[measured] Si (2s, relative to valence band top, for Si): core-level binding energy = 149.8 eV
[measured] ReO3 (film, 4f5/2, fitted component at annealed Cu(Re)/SiO2 interface, for Re): core-level binding energy = 47.7 eV
[measured] LiCl (1s, relative to Fermi level, for Li): core-level binding energy = 55.4 eV
[measured] ZrO2 (powder, tetragonal, Zr 3d5/2, for Zr): core-level binding energy = 182.4 eV
[measured] Sb (4s, for Sb): core-level binding energy = 152.7 eV
[measured] Cs (4p3/2, for Cs): core-level binding energy = 161.3 eV
[measured] Bi2WO6 (powder, orthorhombic Aurivillius, 4f5/2, C-doped sample calcined at 500 C, for W): core-level binding energy = 37.09 eV
[measured] SiC (P63mc, (0001) face, 2H, Si 2p, relative to valence band maximum, not Fermi level, for Si): core-level binding energy = 99.5 eV
[measured] Na3PdF6 (3d5/2, for Pd): core-level binding energy = 338 eV
[measured] ZrO2 (Zr 3d5/2, for Zr): core-level binding energy = 182.7 eV
[measured] TaC0.90 (disordered, 1s, for C): core-level binding energy = 283.05 eV
[measured] Yb(IO3)3 (4f, ionization energy from vacuum level, lower-energy peak, for Yb): core-level binding energy = 16 eV
[measured] Cs11O3Rb7 (3p1/2, for Rb): core-level binding energy = 248.9 eV
[measured] BiOCl (powder, 2p, 2% Dy-doped, etched, for Cl): core-level binding energy = 198.95 eV
[measured] NaPO3 (2p, for P): core-level binding energy = 134 eV
[measured] Fe2O3 (2p1/2, Fe3+, for Fe): core-level binding energy = 723.6 eV